composition & method & electron mobility [cm²/(V s)] \\
\hline
InSb (representative value, 298 K) & experiment & 76000 \\
ZnS (α, 300 K) & experiment & 140 \\
GaAs (1.5e+07 carriers per cm³, semi-insulating, LEC-grown wafer, Hall) & experiment & 8370 \\
CdS (film, cubic, n-type polycrystalline film, chemical bath deposited at 55 C, Hall) & experiment & 0.3228 \\
InSb (n-type, ND-NA = 1.2e14 cm-3, 30 K) & experiment & 830000 \\
GaN (film, 3.7e+16 carriers per cm³, n-type, layer grown on bulk GaN substrate) & experiment & 1265 \\
GaP (F-43m, 1e+19 carriers per cm³, zincblende, approximate, doping about 1e19 cm-3, 77 K) & experiment & 450 \\
GaAs (300 K) & experiment & 7500 \\